{"formula": "Pu6Fe (I4/mcm, U6Mn type)", "source": "measured", "unit cell": "c = 5.345 Å"}
{"formula": "Ca2Mg5Si8O22(OH)2 (tremolite)", "source": "measured", "unit cell": "a = 9.84 Å, b = 18.02 Å, c = 5.27 Å"}
{"formula": "HoCo2B2C (I4/mmm, LuNi2B2C type)", "source": "measured", "unit cell": "a = 3.5 Å, c = 10.59 Å"}
{"formula": "KEuSiS4 (monoclinic, 170 K)", "source": "measured", "unit cell": "a = 6.426 Å, b = 6.582 Å, c = 8.566 Å"}
{"formula": "Nd1.1417Fe4B4 (Fe-B sublattice subcell of composite structure, 298 K)", "source": "measured", "unit cell": "c = 3.908 Å"}
{"formula": "CaMgSi2O6 (diopside)", "source": "measured", "unit cell": "a = 9.73 Å, b = 8.91 Å, c = 5.25 Å"}
{"formula": "Hg0.5Fe1.5SnS4 (cubic)", "source": "measured", "unit cell": "a = 10.56 Å"}
{"formula": "Mg2Ga (hexagonal)", "source": "measured", "unit cell": "a = 7.861 Å, c = 6.958 Å"}
{"formula": "Ti0.21Co0.79 (cubic TiCo3)", "source": "measured", "unit cell": "a = 3.609 Å"}
{"formula": "Yb4Os7Ge6 (Im-3m, U4Re7Si6 type)", "source": "measured", "unit cell": "a = 8.288 Å"}
{"formula": "PbCl2 (cotunnite)", "source": "measured", "unit cell": "a = 4.535 Å, b = 7.62 Å, c = 9.05 Å"}
{"formula": "TiO2 (I41/amd, anatase, 531 K)", "source": "measured", "unit cell": "a = 3.788 Å, c = 9.534 Å"}
{"formula": "K2Ca5(SO4)6(H2O) (görgeyite)", "source": "measured", "unit cell": "a = 17.48 Å, b = 6.83 Å, c = 18.23 Å"}
{"formula": "Bi2O3 (I23, γ)", "source": "measured", "unit cell": "a = 10.25 Å"}
{"formula": "BeLiP (P4/nmm, anti-PbFCl type)", "source": "measured", "unit cell": "a = 3.617 Å, c = 6.032 Å"}
{"formula": "SrFeF5 (monoclinic)", "source": "measured", "unit cell": "a = 14.65 Å, b = 7.23 Å, c = 7.03 Å"}